Experimental results

| composition | pressure derivative of the bulk modulus, lab-measured |
|---|---|
| Ca | 3.7 |